Reported measurements

- Ba (bcc): cohesive energy (experimental) 183 kJ/mol
- Mo (standard enthalpy of atomisation at 298 K, 298 K): cohesive energy (experimental) 658 kJ/mol
- Na (sublimation energy): cohesive energy (experimental) 107 kJ/mol
- Rh (sublimation enthalpy): cohesive energy (experimental) 558 kJ/mol
- Pb (standard enthalpy of atomisation at 298.15 K, 298 K): cohesive energy (experimental) 195 kJ/mol
- Pb: cohesive energy (experimental) 197 kJ/mol
- Cr (standard enthalpy of atomisation at 298.15 K, 298 K): cohesive energy (experimental) 396.6 kJ/mol
- Y (enthalpy of sublimation): cohesive energy (experimental) 424.7 kJ/mol
- Ho (heat of sublimation at 298 K, 298 K): cohesive energy (experimental) 300.8 kJ/mol
- K (sublimation enthalpy at 298 K, 298 K): cohesive energy (experimental) 90 kJ/mol
- Mg (enthalpy of atomisation): cohesive energy (experimental) 150 kJ/mol
- Ir (enthalpy of atomization at 298 K, from standard state, 298 K): cohesive energy (experimental) 669 kJ/mol